In the laboratory, BaTiO3 (tetragonal, unclamped, along c) shows a static permittivity of 129. In the laboratory, Ba0.95Sr0.05Zn0.3167Ga0.025Ta0.6583O3 (ceramic, microwave frequency, sintered 1550 C, annealed 1450 C) shows a static permittivity of 29. In the laboratory, Pb(Ti0.48Zr0.52)O3 (ceramic, perovskite, tetragonal, poled, clamped (constant strain), perpendicular to poling axis, in the basal plane) shows a static permittivity of 612. According to lab measurements, (Ba0.85Ca0.15)(Ti0.9Zr0.1)O3 (ceramic, poled) has a static permittivity of 2892. According to lab measurements, SiO2 (quartz, 1 to 10 kHz, in the basal plane) has a static permittivity of 4.55. In the laboratory, Al2O3 (ceramic, α, at 1 MHz, 298 K) shows a static permittivity of 9.8. In the laboratory, Y3Ga5O12 (ceramic, at microwave frequency) shows a static permittivity of 11.56. According to lab measurements, ZnS has a static permittivity of 8.